Experimental results

Al2O3 (film, ALD oxide, threshold extrapolated to zero field, Ge gap subtracted, with Ge, Al2O3's edge is higher) by measurement -> size of the conduction band offset 2.1 eV
Al0.48In0.52As (with In0.53Ga0.47As, Al0.48In0.52As's edge is higher) by measurement -> size of the conduction band offset 0.48 eV
CdTe (amorphous Ge on cleaved CdTe, with Ge, Ge's edge is higher) by measurement -> size of the conduction band offset 0.08 eV
SiO2 (amorphous, film, (100) face, conventional thermal oxide on Si(100), with Si) by measurement -> size of the conduction band offset 3.2 eV
Ga2O3 (film, MBE film, with GaAs, Ga2O3's edge is higher) by measurement -> size of the conduction band offset 0.8 eV
HfO2 (high-k gate stack on Si, with Si, HfO2's edge is higher) by measurement -> size of the conduction band offset 1.48 eV
In0.53Ga0.47As (near 0 K, lattice matched, with InP, InP's edge is higher) by measurement -> size of the conduction band offset 0.252 eV
HfO2 (film, MOCVD oxide, with Ge, HfO2's edge is higher) by measurement -> size of the conduction band offset 2 eV